| formula | cohesive energy [eV per atom], experimental |
|---|---|
| H2O (hexagonal, 0 K) | 3.3365 |
| Mo (Im-3m, bcc) | 6.82 |